Values from experiment

[experimental] YbAgGe (P-62m, hexagonal, zero field, 4.2 K): elastic constant C66 = 25 GPa
[experimental] Al4SiO8 (mullite, rounded value, 298 K): elastic constant C66 = 80 GPa